[measured] Na2CrO4 (298 K): density = 2.723 g/cm³
[measured] Cr2S3 (R-3, rhombohedral): density = 3.77 g/cm³